{"formula": "HgO (Pnma, montroydite, shortest distance, for Hg-O)", "source": "experimental", "bond length [Å]": 2}
{"formula": "PBr3 (intramolecular bond in molecular crystal, for P-Br)", "source": "experimental", "bond length [Å]": 2.2}
{"formula": "TlAsS2 (P21/c, lorandite, average over three bonds, for As-S)", "source": "experimental", "bond length [Å]": 2.3}
{"formula": "ZnIn2S4 (R3m, rhombohedral, In in tetrahedra, shorter distance, for In-S)", "source": "experimental", "bond length [Å]": 2.3}
{"formula": "ZnTe (for Zn-Te)", "source": "experimental", "bond length [Å]": 2.6}
{"formula": "BeSe (tetrahedrally coordinated structure, for Be-Se)", "source": "experimental", "bond length [Å]": 2.2}
{"formula": "YbAgPb (hP9-YbAgPb type, between adjacent puckered layers, for Pb-Pb)", "source": "experimental", "bond length [Å]": 3.4}
{"formula": "NbO2 (rutile type, the other two bonds of the octahedron, for Nb-O)", "source": "experimental", "bond length [Å]": 2}
{"formula": "RbMnCl3(H2O)2 (β, triclinic, mean of 8 distances, for Rb-Cl)", "source": "experimental", "bond length [Å]": 3.4}
{"formula": "SnF2 (orthorhombic, mean over 5-coordinate Sn(II), for Sn-F)", "source": "experimental", "bond length [Å]": 2.3}
{"formula": "Ca0.86Sr0.14CuO2 (infinite-layer, for Cu-O)", "source": "experimental", "bond length [Å]": 1.9}
{"formula": "Ba2BiYO6 (Fm-3m, ordered perovskite, for Y-O)", "source": "experimental", "bond length [Å]": 2.2}
{"formula": "Cs2(UO2)2(SO4)3 (shortest bond, in uranyl group, for U-O)", "source": "experimental", "bond length [Å]": 1.7}
{"formula": "Lu5Pd4Ge8 (P21/m, shortest, Lu3-Pd1, for Lu-Pd)", "source": "experimental", "bond length [Å]": 3}
{"formula": "PbTiO3 (tetragonal perovskite, shortest of three Ti-O distances, for Ti-O)", "source": "experimental", "bond length [Å]": 1.8}
{"formula": "CaS (from lattice constant, for Ca-S)", "source": "experimental", "bond length [Å]": 2.9}